Laboratory data

AlSb (300 K) | lab-measured | zone-centre TO phonon 319 cm⁻¹
GaP (F-43m, zincblende) | lab-measured | zone-centre TO phonon 367 cm⁻¹
GaN (P63mc, wurtzite, A1, low temperature) | lab-measured | zone-centre TO phonon 534 cm⁻¹
PbTe (Fm-3m, NaCl structure) | lab-measured | zone-centre TO phonon 31 cm⁻¹